Laboratory data

- BN (film, at 1 kHz, deposited on Cu, 398 K): static permittivity (experimental) 4.5